Values from experiment

BeO (polycrystal, load 0.981 N, grain size 30 um, 97% dense, before irradiation) by measurement -> microindentation hardness 11 GPa
HfB2 (hexagonal) by measurement -> microindentation hardness 28 GPa
TiRh by measurement -> microindentation hardness 5 GPa
CdSnAs2 by measurement -> microindentation hardness 4 GPa
Si3N4 (β, prismatic plane, 50 g load) by measurement -> microindentation hardness 22 GPa